Task: give the experimental result for MnAu (β).
Answer: Néel temperature 513 K